Values from experiment

[experimental] TiO2 (I41/amd, at 589 nm, anatase, in the basal plane): refractive index = 2.6
[experimental] NH4Gd(SO4)2 (at 589 nm, least principal value): refractive index = 1.6
[experimental] NiSO4(H2O)6 (at 589 nm, tetragonal, relative to air, in the basal plane): refractive index = 1.5
[experimental] HK3Ca(PO4)2 (at 589 nm, middle principal value): refractive index = 1.6